As measured, Au (electrical conductivity, 100 K) is found to have a resistivity of 0.62 μΩ cm.

As measured, Rh (fcc, 273 K) is found to have a resistivity of 4.5 μΩ cm.

Au0.684Pd0.316 (polycrystal, 273 K) was studied experimentally, and its resistivity equals 13 μΩ cm.

As measured, Nb0.705Sn0.295 (vapour-deposited strip, 0.4 mm thick, 300 K) is found to have a resistivity of 81 μΩ cm.

Pt0.908Ru0.092 (293 K) was studied experimentally, and its resistivity equals 30 μΩ cm.

As measured, Os is found to have a resistivity of 8.5 μΩ cm.

As measured, Cr (293 K) is found to have a resistivity of 13 μΩ cm.

As measured, Au0.558Pd0.442 (polycrystal, 293 K) is found to have a resistivity of 18 μΩ cm.

Ti3AlC2 (300 K) was studied experimentally, and its resistivity equals 35 μΩ cm.

As measured, Fe0.522Ni0.478 is found to have a resistivity of 47 μΩ cm.

As measured, Bi2Sr2Ca2Cu3O10 (Bi2223, in the basal plane, 300 K) is found to have a resistivity of 380 μΩ cm.

As measured, Cr (standard conditions) is found to have a resistivity of 13 μΩ cm.

Mn (298 K) was studied experimentally, and its resistivity equals 145 μΩ cm.

Rb (polycrystal, 200 K) was studied experimentally, and its resistivity equals 7.5 μΩ cm.

As measured, CuCr2Se4 (Fd-3m, polycrystal, spinel, hot-pressed, >90% dense, 298 K) is found to have a resistivity of 280 μΩ cm.

Y (P63/mmc, α, hcp, along a, 298 K) was studied experimentally, and its resistivity equals 72 μΩ cm.